- U (polycrystal, preferred literature value): work function (lab-measured) 3.5 eV
- Nb (one particular crystal face): work function (lab-measured) 4.02 eV